{"formula": "Ni (chemical diffusion, 0-0.1 wt% C, for C, 1123 to 1373 K)", "source": "lab-measured", "activation energy of diffusion [kcal/mol]": 36}